Laboratory data

In the laboratory, Ba2PuPaO6 (cubic) shows a unit cell of a = 8.748 Å. According to lab measurements, Ta0.10W0.90 (Im-3m, A2 (bcc)) has a unit cell of a = 3.176 Å. According to lab measurements, Ag2MoO4 (Fd-3m, β, cubic spinel) has a unit cell of a = 9.318 Å. According to lab measurements, Hg5In2Te8 (cubic, sphalerite type, sphalerite subcell) has a unit cell of a = 6.33 Å.